## CdSiP2 (I-42d, chalcopyrite)
Lab-measured results
electron mobility: 150 cm²/(V s)

## InN (film, 1e+19 carriers per cm³, n-type, ALE grown at 480 C on AlN buffer, Hall)
Lab-measured results
electron mobility: 10 cm²/(V s)

## Si (film, polycrystalline film, n-type, heavily arsenic-doped, approximate)
Lab-measured results
electron mobility: 20 cm²/(V s)

## InAs (film, 5e+16 carriers per cm³, n-type, epitaxial MBE film on GaAs, 300 K)
Lab-measured results
electron mobility: 16700 cm²/(V s)

## Ga0.32In0.68As (6.2e+16 carriers per cm³, 300 K)
Lab-measured results
electron mobility: 12300 cm²/(V s)

## GaAs (film, undoped n-type epitaxial layer, 5e15 to 1e16 electrons per cm3, Hall, 298 K)
Lab-measured results
electron mobility: 5100 cm²/(V s)

## GaAs (cubic, -43m, undoped, 300 K)
Lab-measured results
electron mobility: 8500 cm²/(V s)

## SnO2 (1e+17 carriers per cm³, Hall, 298 K)
Lab-measured results
electron mobility: 240 cm²/(V s)